Values from experiment

- SrSnO3 (perovskite, cubic or pseudocubic cell): unit cell (experimental) a = 4.033 Å
- Al2SiO5 (kyanite): unit cell (experimental) a = 7.1 Å, c = 5.57 Å
- CaAs2O6 (P312, powder, PbSb2O6 type): unit cell (experimental) a = 4.824 Å, c = 5.08 Å
- Al2O3 (χ, hexagonal): unit cell (experimental) a = 5.57 Å
- NaK2Ca2TiSi7O19(OH) (tinaksite): unit cell (experimental) a = 10.35 Å, b = 12.17 Å, c = 7.05 Å
- NdSb (Fm-3m, B1): unit cell (experimental) a = 6.321 Å
- BaThO3 (cubic): unit cell (experimental) a = 4.497 Å
- DyFe11Ti (I4/mmm, ThMn12 type): unit cell (experimental) a = 8.48 Å, c = 4.77 Å
- PtHg2 (P4/mmm): unit cell (experimental) a = 4.68 Å, c = 2.91 Å
- Nd2Pd3Ge5 (U2Co3Si5 type): unit cell (experimental) a = 10.142 Å, b = 6.132 Å, c = 12.056 Å
- NaPr9(SiO4)6O2 (P63/m, powder, apatite): unit cell (experimental) a = 9.58 Å, c = 7.08 Å
- YBa2Cu3O7 (orthorhombic): unit cell (experimental) a = 3.825 Å, b = 3.886 Å, c = 11.66 Å
- RhSbAs (CoSb2 type): unit cell (experimental) a = 6.36 Å, b = 6.28 Å, c = 6.41 Å
- La0.2Gd0.8TiO3 (powder, orthorhombic Pbnm, 298 K): unit cell (experimental) a = 5.45 Å, b = 5.677 Å, c = 7.733 Å
- UBe12.89Cu0.11 (powder, nominal composition, same arc cast and annealed, 298 K): unit cell (experimental) a = 10.261 Å
- La6CoGe2S14 (hexagonal): unit cell (experimental) c = 5.809 Å
- LiFePO4 (olivine, axes in Pmnb setting, not standard Pnma): unit cell (experimental) a = 6.008 Å, b = 10.334 Å, c = 4.694 Å
- UGaCo (P-62m, Fe2P type, 298 K): unit cell (experimental) c = 3.937 Å
- U2Ga3 (U2Ga3 type): unit cell (experimental) a = 7.583 Å, b = 9.398 Å, c = 9.382 Å
- UOS (P4/nmm, PbFCl type): unit cell (experimental) a = 3.84 Å, c = 6.68 Å
- H2O (ice XI, 5 K): unit cell (experimental) a = 4.502 Å, b = 7.798 Å, c = 7.328 Å
- GdRh (Pm-3m, CsCl type): unit cell (experimental) a = 3.442 Å
- Ca (Fm-3m, cubic, phase identified in plasma-sprayed ZrO2-CaO coating): unit cell (experimental) a = 5.589 Å
- CdO (Fm-3m, NaCl type): unit cell (experimental) a = 4.68 Å